Experimental results

By experiment, one obtains for Ag2Hg3 (moschellandsbergite, incongruent) a melting point of 127 °C.

By experiment, one obtains for LuF3 a melting point of 1182 °C.

By experiment, one obtains for RuO4 (orange form) a melting point of 27 °C.

Measurements on Gd2SiO5 yield a melting point of 1900 °C.

Measurements on Ni (fcc) yield a melting point of 1458 °C.

By experiment, one obtains for MoNi (δ, tetragonal, incongruent, peritectic) a melting point of 1362 °C.

By experiment, one obtains for HBO2 (I, cubic) a melting point of 236 °C.

By experiment, one obtains for Gd a melting point of 1340 °C.

By experiment, one obtains for V (>99% purity) a melting point of 1910 °C.

By experiment, one obtains for Am (Im-3m, bcc) a melting point of 1200 °C.

By experiment, one obtains for HgI2 (β) a melting point of 256 °C.

By experiment, one obtains for Pt0.909Rh0.091 (liquidus temperature) a melting point of 1820 °C.

Measurements on Al (cubic) yield a melting point of 660.2 °C.

Measurements on Hg8K (incongruent) yield a melting point of 70 °C.

Measurements on NaTbF4 (incongruent) yield a melting point of 790 °C.

Measurements on H2S yield a melting point of -86 °C.

By experiment, one obtains for ZrB2 (hexagonal) a melting point of 3245 °C.

By experiment, one obtains for BaCO3 a melting point of 1555 °C.

By experiment, one obtains for MnSiO3 (rhodonite) a melting point of 1274 °C.

By experiment, one obtains for NaHSO4(H2O) a melting point of 58.54 °C.

By experiment, one obtains for Pd5Si (congruent) a melting point of 818 °C.

Measurements on SnBi2Te4 (trigonal, incongruent) yield a melting point of 605 °C.

Measurements on PbSe (cubic) yield a melting point of 1081 °C.

Measurements on CaHCl (PbClF type) yield a melting point of 700 °C.